Reported measurements

[measured] K2B10H6O19 (100 K): unit cell = a = 7.56 Å, b = 9.22 Å, c = 11.73 Å
[measured] NH4MnFeF6 (NH4MnFeF6 type): unit cell = a = 7.84 Å, b = 12.82 Å, c = 10.58 Å
[measured] PCl3 (orthorhombic, frozen solid): unit cell = a = 8.04 Å, b = 9.37 Å, c = 6.08 Å
[measured] (NH4)2PbFe(NO2)6: unit cell = a = 10.37 Å
[measured] Ca2SiO4 (powder, γ): unit cell = a = 6.76 Å, b = 5.08 Å, c = 11.21 Å
[measured] (S3Se)2(Sb4F17)(SbF6)3 (unconventional B21/c cell): unit cell = a = 15.27 Å, b = 13.44 Å, c = 16.44 Å
[measured] LiC12 (P6/mmm): unit cell = a = 4.29 Å, c = 7.07 Å
[measured] PdSe (P42/m, B34, PdS type): unit cell = a = 6.73 Å